CePt has a band gap of 0 eV. It is a metal.

For UPt4Ge12, the band gap is zero.